Measured properties

Kr (solid, from heat capacity near T = half theta, calorimetric) by measurement -> Debye temperature 60 K
Al (fit to low-temperature specific heat, calorimetric) by measurement -> Debye temperature 428 K
Mg0.9Fe0.1SiO3 (bronzite, elastic) by measurement -> Debye temperature 691 K
FeSi2 (powder, β, from temperature dependence of Mössbauer absorption area, 300 to 850 K) by measurement -> Debye temperature 618 K
Al (approximate value) by measurement -> Debye temperature 420 K
Cd85Yb15 (icosahedral quasicrystal (Tsai-type), calorimetric) by measurement -> Debye temperature 138 K
Pb (high-T fit to heat capacity near half the Debye temperature, calorimetric) by measurement -> Debye temperature 90 K
RbCaF3 (Pm-3m, perovskite, Hill average of measured single-crystal constants, elastic, 298 K) by measurement -> Debye temperature 359 K
Cu (apparent value from heat capacity at 25 C, calorimetric, 298 K) by measurement -> Debye temperature 292 K
Si (calorimetric) by measurement -> Debye temperature 620 K
In (Debye fit where heat capacity is half the Dulong-Petit value, calorimetric) by measurement -> Debye temperature 129 K
K (calorimetric) by measurement -> Debye temperature 99 K